- Mn (Fm-3m, fcc, for Mn-Mn): bond length (lab-measured) 2.731 Å
- LiScSiO4 (Pnma, olivine type, T-O(2) bond of tetrahedron, for Si-O): bond length (lab-measured) 1.616 Å